When Mg9(SiO4)4(OH)2 (P21/c, at 589 nm, clinohumite, least principal value) is measured, the refractive index is 1.638. Researchers measured KCaAl3Si3O12(H2O)5 (P-1, at 589 nm, willhendersonite, least principal value) and found that its refractive index is 1.503. When NiCO3(H2O)6 (C2/c, at 589 nm, hellyerite, middle principal value) is measured, the refractive index is 1.503. When RbI (at 750 nm, cubic) is measured, the refractive index is 1.633.